Values from experiment

- CuBr (F-43m, zincblende): zone-centre TO phonon (measured) 125 cm⁻¹
- C (Fd-3m, diamond, natural diamond): zone-centre TO phonon (measured) 1333 cm⁻¹
- CeO2 (Fm-3m, fluorite): zone-centre TO phonon (measured) 274 cm⁻¹
- ZnS0.816Se0.184 (higher-frequency of two TO modes): zone-centre TO phonon (measured) 274 cm⁻¹
- C (Fd-3m, diamond, Raman mode, TO and LO degenerate at zone centre): zone-centre TO phonon (measured) 1332 cm⁻¹
- InN: zone-centre TO phonon (measured) 478 cm⁻¹
- ZnO (P63mc, wurtzite, E1, 298 K): zone-centre TO phonon (measured) 410 cm⁻¹
- CuCl (F-43m, zincblende, probably at 40 K): zone-centre TO phonon (measured) 172 cm⁻¹
- FeO (Fm-3m, B1 (NaCl), wüstite, approximate value, slightly nonstoichiometric FeO1-x, 298 K): zone-centre TO phonon (measured) 300 cm⁻¹
- AlAs (298 K): zone-centre TO phonon (measured) 360 cm⁻¹
- CdS (P63mc, wurtzite, A1): zone-centre TO phonon (measured) 234 cm⁻¹
- GaN (P63mc, film, wurtzite, A1, heteroepitaxial, residual stress): zone-centre TO phonon (measured) 531.8 cm⁻¹
- C (Fd-3m, film, diamond, hot-filament CVD film on silicon): zone-centre TO phonon (measured) 1333 cm⁻¹
- MgTe (300 K): zone-centre TO phonon (measured) 235 cm⁻¹
- CsCl: zone-centre TO phonon (measured) 107 cm⁻¹
- BN (F-43m, cubic, zinc blende, 298 K): zone-centre TO phonon (measured) 1054.7 cm⁻¹